Task: give the experimental result for AlN (ceramic, at MHz, commercial sintered ceramic).
Answer: static permittivity 9

Q: What static permittivity has been measured for AgNb0.52Ta0.48O3 (ceramic, microwave frequency)?
A: 415.

Q: What static permittivity has been measured for Pb(Ti0.48Zr0.52)O3 (ceramic, tetragonal perovskite, clamped, perpendicular to poling axis)?
A: 612.

Task: give the experimental result for BaTiO3 (ceramic).
Answer: static permittivity 1420

Task: give the experimental result for NaAlSi2O6(H2O) (analcime, radio frequency).
Answer: static permittivity 5.88

Task: give the experimental result for Al2O3 (ceramic, 99.5% alumina substrate).
Answer: static permittivity 10.1

Task: give the experimental result for SrTiO3 (cubic perovskite, approximate, 298 K).
Answer: static permittivity 250

Task: give the experimental result for Ba2Sr3Nb4O15 (ceramic, at 4.7 GHz).
Answer: static permittivity 50

Q: What static permittivity has been measured for BaBi0.30(CoTi)1.2Fe9.30O19 (ceramic, M-type hexaferrite, at 10 MHz, sintered at 900 C, 298 K)?
A: 16.66.

Task: give the experimental result for CaMgSi2O6 (ceramic, microwave frequency).
Answer: static permittivity 7.6

Q: What static permittivity has been measured for BaTiO3 (ceramic, at 20 kHz, dense nanostructured ceramic, 99.1 nm grains, approximate, 303 K)?
A: 1040.

Q: What static permittivity has been measured for ZnTe (high frequency (radio frequency or higher))?
A: 10.1.

Q: What static permittivity has been measured for Nd(Mg0.43Ca0.07Sn0.5)O3 (ceramic, microwave frequency)?
A: 19.51.

Task: give the experimental result for NaF (Fm-3m, NaCl structure, 298 K).
Answer: static permittivity 5.1

Task: give the experimental result for Pb0.965Sr0.035(Sc0.5Nb0.5)0.08(Mg0.3333Nb0.6667)0.16(Ni0.3333Nb0.6667)0.26Zr0.135Ti0.365O3 (ceramic, perovskite, poled ceramic, along poling axis, along c).
Answer: static permittivity 7200

Task: give the experimental result for Cu6Si6O18(H2O)6 (dioptase).
Answer: static permittivity 7.6

Task: give the experimental result for Ba3ZnTa2O9 (ceramic, perovskite, hexagonal cell, at 12 GHz, sintered 1350 C, 120 h).
Answer: static permittivity 29.5

Task: give the experimental result for TiO2 (film, anatase, annealed at 600 C in oxygen, minor rutile, MOD film on Si).
Answer: static permittivity 24

Q: What static permittivity has been measured for RbCl (Fm-3m, rock-salt, 80 K)?
A: 4.67.

Task: give the experimental result for Ba(Co0.5W0.5)O3 (ceramic, at 7.76 GHz).
Answer: static permittivity 19.3

Q: What static permittivity has been measured for HBO2 (ceramic, HBO2-II, 94.7% dense, cold sintered, microwave frequency)?
A: 4.21.

Q: What static permittivity has been measured for Al2O3 (R-3c, ceramic, α (corundum), at 1 kHz, 99.9% alumina, grain size 15-45 um, 298 K)?
A: 10.1.

Q: What static permittivity has been measured for Pb0.988(Ti0.48Zr0.52)0.976Nb0.024O3 (ceramic, poled, clamped (constant strain), in the basal plane)?
A: 916.

Q: What static permittivity has been measured for ZrSiO4 (I41/amd, zircon, along c)?
A: 12.85.